Reported measurements

According to lab measurements, GdMn2 (P63/mmc, MgZn2 type (C14)) has a unit cell of a = 5.447 Å, c = 8.893 Å.
According to lab measurements, TiC0.78H0.20 (fcc) has a unit cell of a = 4.323 Å.
According to lab measurements, Mg3Sb2 (P-3m1, α, La2O3 type) has a unit cell of a = 4.582 Å, c = 7.243 Å.
According to lab measurements, LiB3O5 has a unit cell of b = 7.42 Å.
According to lab measurements, Sr2Co2O5 (Pm-3m, cubic perovskite, disordered, high-temperature phase, possibly Co-deficient, 1193 to 1213 K) has a unit cell of a = 3.953 Å.
In the laboratory, C12HF2 (second-stage graphite bifluoride) shows a unit cell of c = 19.47 Å.
According to lab measurements, TiO0.97 (powder, cubic, quenched from 1000 C, vacancy-containing, 298 K) has a unit cell of a = 4.178 Å.
In the laboratory, Pb2Se2O7 (orthorhombic) shows a unit cell of a = 13.508 Å, b = 5.624 Å, c = 9.271 Å.
In the laboratory, LiIn (Fd-3m, NaTl type, measured at 300 K, corrected to 10 K for thermal expansion, 10 K) shows a unit cell of a = 6.75 Å.
In the laboratory, Y2O3 (Ia-3, cubic) shows a unit cell of a = 10.603 Å.
In the laboratory, Hg2Co2F6O (Fd-3m, pyrochlore) shows a unit cell of a = 10.419 Å.
In the laboratory, (NH4)2V6O16 shows a unit cell of a = 7.858 Å, b = 8.412 Å, c = 4.995 Å.